Reported measurements

| formula | Debye temperature [K], measured |
|---|---|
| NbO (ordered defect NaCl type, extrapolated to 0 K, calorimetric) | 657 |
| Ti0.7Ta0.3S2 (from T^3 term, counting one atom per mole, calorimetric) | 190 |